Values from experiment

According to lab measurements, B (R-3m, β-rhombohedral (B106)) has a bulk modulus of 184 GPa.
According to lab measurements, K (300 K) has a bulk modulus of 3.3 GPa.
In the laboratory, NaCl (Fm-3m, rock salt, adiabatic, 297 K) shows a bulk modulus of 25 GPa.
In the laboratory, LiInCr4O8 (ambient-pressure cubic phase (spinel), Murnaghan fit up to 10 GPa, B' fixed to 4, 298 K) shows a bulk modulus of 187 GPa.
In the laboratory, Mg1.82Fe0.18SiO4 (Pnma, olivine, adiabatic, 298 K) shows a bulk modulus of 130 GPa.
According to lab measurements, Na2Mg3Al2Si8O22(OH)2 (glaucophane, linear P-V fit) has a bulk modulus of 96 GPa.
According to lab measurements, Rb (derived from single-crystal elastic constants, 110 K) has a bulk modulus of 2.8 GPa.
According to lab measurements, NaCl (from single-crystal elastic constants, 298 K) has a bulk modulus of 24 GPa.
According to lab measurements, GaSb has a bulk modulus of 56 GPa.
In the laboratory, MgF2 (P42/mnm, rutile, isothermal, 298 K) shows a bulk modulus of 97 GPa.
In the laboratory, Cr2GaC shows a bulk modulus of 188 GPa.
According to lab measurements, CdTe (4-coordinate) has a bulk modulus of 42 GPa.
In the laboratory, K (isothermal) shows a bulk modulus of 3.1 GPa.
According to lab measurements, Gd2O3 (C-type cubic, B0' fixed at 4) has a bulk modulus of 188 GPa.
In the laboratory, Cu (typical textbook value) shows a bulk modulus of 133 GPa.
In the laboratory, Tl shows a bulk modulus of 37 GPa.